{"formula": "Cu9Al4 (P-43m, D8_3)", "source": "lab-measured", "Vickers hardness [GPa]": 5.49}
{"formula": "(MgO)(Al2O3)1.21 (Fd-3m, ceramic, spinel, undoped, 81 nm grains, about 95% dense)", "source": "lab-measured", "Vickers hardness [GPa]": 14.4}
{"formula": "BN (F-43m, cubic (c-BN))", "source": "lab-measured", "Vickers hardness [GPa]": 75}
{"formula": "Al66Mn11Ti23 (Meyer hardness, 1.08 HV, load about 2 N)", "source": "lab-measured", "Vickers hardness [GPa]": 2.203}
{"formula": "MgF2 (ceramic)", "source": "lab-measured", "Vickers hardness [GPa]": 4.4}
{"formula": "TiC (298 K)", "source": "lab-measured", "Vickers hardness [GPa]": 27.5}
{"formula": "C (Fd-3m, (001) face, diamond, synthetic, about 0.3 ppm nitrogen, indenter diagonals along <100>, along [100])", "source": "lab-measured", "Vickers hardness [GPa]": 110}
{"formula": "YBa2Cu3O7 (oxygen deficit approximately 0, load 0.15-0.35 N, 300 K)", "source": "lab-measured", "Vickers hardness [GPa]": 10}